Measured properties

Ta2O5 (crystalline) by measurement -> band gap 3.9 eV
GaAs (approximate) by measurement -> band gap 1.4 eV
Bi12TiO20 by measurement -> band gap 3.1 eV
MgBr2 by measurement -> band gap 8.2 eV